HgSe (10 K) was studied experimentally, and its gap (negative if inverted) equals -260 meV.

Mn0.012Hg0.988Te (band overlap of semimetal, from two-carrier Kane-band analysis, 77 K) was studied experimentally, and its gap (negative if inverted) equals -235 meV.